{"formula": "SiO2 (quartz, along c)", "source": "experimental", "Abbe number": 68.3}
{"formula": "Ge (infrared, for 3-5 um band, not visible)", "source": "experimental", "Abbe number": 103.4}
{"formula": "CaF2 (polycrystal, fluorite)", "source": "experimental", "Abbe number": 95.2}
{"formula": "Mg(PO3)2 (amorphous, glass, e-line Abbe number)", "source": "experimental", "Abbe number": 71}
{"formula": "C (Fd-3m, diamond)", "source": "experimental", "Abbe number": 55.3}
{"formula": "KCl (Fm-3m, sylvite, 293 K)", "source": "experimental", "Abbe number": 44.13}
{"formula": "SiO2 (amorphous, fused silica Corning 7940)", "source": "experimental", "Abbe number": 67.8}
{"formula": "CaF2 (Fm-3m, fluorite, d line)", "source": "experimental", "Abbe number": 95.36}
{"formula": "CaF2", "source": "experimental", "Abbe number": 95.5}
{"formula": "CaF2 (infrared Abbe number, 3-5 um band)", "source": "experimental", "Abbe number": 22}
{"formula": "SiO2 (amorphous, fused silica)", "source": "experimental", "Abbe number": 67.9}
{"formula": "TiO2 (P42/mnm, rutile, along c)", "source": "experimental", "Abbe number": 9.1}